compound & method & Schottky barrier for electrons [eV] \\
\hline
Ge (cleaved surface, with Al) & experiment & 0.48 \\
GaN ((0001) face, laterally homogeneous, image-force corrected, with Pd) & experiment & 1.15 \\
ZnO (n-type bulk, ideality factor 1.51, with Pt) & experiment & 0.79 \\
SiO2 (amorphous, film, with Pt) & experiment & 4.4 \\
SiC (P63mc, 4H, n-type, with Au, 300 K) & experiment & 1.59 \\
Si (n-type, before annealing, with Pt, 298 K) & experiment & 0.9 \\
GaAs (n-type, amorphous alloy contact, as-sputtered, with Nb47Ni53) & experiment & 0.72 \\
GaAs (n-type, with In, 300 K) & experiment & 0.82 \\
SiC (4H, n-type epilayer, approximate value, with Ni2Si) & experiment & 1.6 \\
CdTe (n-type; average where reported values spread, with Pb, 300 K) & experiment & 0.68 \\
Si (n-type, typical value, with Al) & experiment & 0.69 \\
GaAs (n-type, CE surface, with Au, 300 K) & experiment & 0.91 \\
Si (n-type, highest reported value, with Ru, 300 K) & experiment & 0.76 \\
Si ((111) face, type-A epitaxial interface, thin (~70 A) silicide, flat-band, with NiSi2) & experiment & 0.65 \\
Si (n-type Si, about 0.5 ohm cm, with Ag) & experiment & 0.68 \\
Ge (n-type, with Ti) & experiment & 0.56 \\